By experiment, one obtains for AlN (ceramic, typical polycrystalline ceramic) a density of 3.23 g/cm³.

Measurements on BN (r-BN) yield a density of 2.29 g/cm³.

By experiment, one obtains for LaP2 (Cc, high-temperature LaAs2 type) a density of 4.86 g/cm³.

Measurements on ZrSiO4 (I41/amd, zircon, specific gravity, mean for natural gem zircon) yield a density of 4.69 g/cm³.

By experiment, one obtains for (NH4)2Fe3(SO4)4(OH)3(H2O)3 (clairite) a density of 2.31 g/cm³.

By experiment, one obtains for HfSi2 a density of 7.981 g/cm³.

By experiment, one obtains for InSb (F-43m, zincblende) a density of 5.75 g/cm³.

By experiment, one obtains for Ce2Pb3Sn3S12 (orthorhombic, calculated from lattice parameters) a density of 5.873 g/cm³.